Measured properties

In the laboratory, Sr (Fm-3m, fcc) shows a bulk modulus of 12 GPa.

In the laboratory, Al (fcc, commercial purity) shows a bulk modulus of 75 GPa.

According to lab measurements, Sc has a bulk modulus of 56.6 GPa.

According to lab measurements, GaP (from single-crystal elastic constants, 300 K) has a bulk modulus of 88.8 GPa.